Laboratory data

Experiments find that B (near room temperature) has a heat capacity of 12 J/(mol K).

Experiment gives CaCO3 (R-3c, calcite, 300 K) a heat capacity of 82 J/(mol K).

Experiments find that Cu6Sn5 (P63/mmc, NiAs type) has a heat capacity of 278 J/(mol K).

Experiment gives Si3N4 (ceramic, 300 K) a heat capacity of 91 J/(mol K).

Experiments find that C (graphite, 298 K) has a heat capacity of 8.7 J/(mol K).

Experiments find that Al2O3 (corundum, mean over range, 273 to 373 K) has a heat capacity of 84 J/(mol K).

Experiment gives Hf a heat capacity of 26 J/(mol K).

Experiment gives SiO2 (amorphous, 273 to 373 K) a heat capacity of 44 J/(mol K).

Experiment gives Si (cubic) a heat capacity of 20 J/(mol K).

Experiment gives FeOCl (298 K) a heat capacity of 77 J/(mol K).

Experiment gives FeCO3 (R-3c, siderite, 298 K) a heat capacity of 82 J/(mol K).

Experiment gives NaOH (solid I, 300 K) a heat capacity of 60 J/(mol K).